Laboratory data

Measurements on Cu (deoxidized) yield a density of 8.9 g/cm³.
Measurements on InCeS3 (Pbam, orthorhombic, directly measured density) yield a density of 4.8 g/cm³.
Measurements on Ca3(SO3)2(SO4)(H2O)12 (R-3c, orschallite, from unit cell) yield a density of 1.9 g/cm³.
Measurements on La2O3 (hexagonal, theoretical density) yield a density of 6.6 g/cm³.
Measurements on NH4FePO4(H2O) (orthorhombic) yield a density of 2.6 g/cm³.
By experiment, one obtains for Mg3Si4O10(OH)2 (Cc, talc, given as specific gravity) a density of 2.8 g/cm³.
By experiment, one obtains for AuF3 (293 K) a density of 6.7 g/cm³.
Measurements on UO2 (293 K) yield a density of 11 g/cm³.
Measurements on Ca2Ce3(CO3)5F3 (R3, röntgenite, calculated from X-ray cell) yield a density of 4.2 g/cm³.
Measurements on Al2Si4O10(OH)2 (P-1, pyrophyllite-1A) yield a density of 2.9 g/cm³.
By experiment, one obtains for Fe0.75Pt0.25 (degree of order 0.70) a density of 12 g/cm³.
By experiment, one obtains for ZnO (P63mc, wurtzite) a density of 5.7 g/cm³.
By experiment, one obtains for SiC (moissanite) a density of 3.2 g/cm³.
Measurements on Th (200 K) yield a density of 12 g/cm³.
Measurements on PbTe (cubic, 298 K) yield a density of 8.2 g/cm³.
By experiment, one obtains for Ca5(SiO4)2CO3 (spurrite) a density of 3 g/cm³.
By experiment, one obtains for Pu (α (monoclinic), phase stable below 115 C) a density of 20 g/cm³.
Measurements on Cu(N3)2 yield a density of 2.6 g/cm³.
Measurements on Bi2(Sr1.6La0.4)CuO6 (Cmmm, oxygen content 6+δ) yield a density of 7.2 g/cm³.
By experiment, one obtains for Cs13In6Nb2As10 (triclinic, calculated from X-ray cell) a density of 4.9 g/cm³.
Measurements on Fe0.71Ni0.29 (polycrystal) yield a density of 8 g/cm³.
Measurements on CuHgSBr (orthorhombic, calculated from X-ray cell, 203 K) yield a density of 6.6 g/cm³.
By experiment, one obtains for BeO (ceramic, sintered, 0% porosity) a density of 3 g/cm³.
By experiment, one obtains for Hg3Cl2O2 (black, monoclinic) a density of 8.5 g/cm³.
By experiment, one obtains for BaGa2SiSe6 (trigonal, X-ray density) a density of 5 g/cm³.
Measurements on Li1.06Mg0.06Mn1.88O4 yield a density of 4.2 g/cm³.
Measurements on Au (native gold) yield a density of 19 g/cm³.
By experiment, one obtains for Mo2C (hexagonal, L'3 type) a density of 9.2 g/cm³.
Measurements on AlSeCl (P21/m, monoclinic) yield a density of 2.4 g/cm³.
Measurements on MnFe2O4 yield a density of 4.9 g/cm³.
Measurements on Ta (polycrystal, recrystallized) yield a density of 17 g/cm³.
By experiment, one obtains for PbBiO2Cl (Cmcm, perite) a density of 8.2 g/cm³.